Measured properties

When Cu0.58Ag3.11Pb1.10Bi6.65S13 (mummeite) is measured, the monoclinic angle β is 92.9 °.

Researchers measured CsDyP2O7 and found that its monoclinic angle β is 104.11 °.

Researchers measured Mg2(PO4)(OH)(H2O)3 (kovdorskite, P21/a setting) and found that its monoclinic angle β is 102 °.

Researchers measured Ho2WO6 and found that its monoclinic angle β is 104.45 °.

Researchers measured Eu2(SO4)3(H2O)8 (monoclinic) and found that its monoclinic angle β is 102.25 °.

Researchers measured Ca0.645Sr0.355C2O4(H2O) (powder, whewellite) and found that its monoclinic angle β is 110.07 °.

When Cs7Co4F15 is measured, the monoclinic angle β is 92.59 °.

When K0.66Sn4.82Bi11.18Se22 (monoclinic) is measured, the monoclinic angle β is 99.249 °.

When PbCuSO4(OH)2 (linarite) is measured, the monoclinic angle β is 102.6 °.

Researchers measured ClF2AsF6 (monoclinic) and found that its monoclinic angle β is 113.4 °.

When Li3CdB3O7 is measured, the monoclinic angle β is 118 °.

Researchers measured Bi0.83Sb1.17Ta0.01O4 (kyawthuite, natural crystal, empirical composition) and found that its monoclinic angle β is 101.19 °.

Researchers measured NiTi (B19') and found that its monoclinic angle β is 96.8 °.

When KZnBP2O8 (monoclinic) is measured, the monoclinic angle β is 91.25 °.

When DyNbO4 (M (monoclinic)) is measured, the monoclinic angle β is 94.34 °.

Researchers measured PbU2Se5 and found that its monoclinic angle β is 90 °.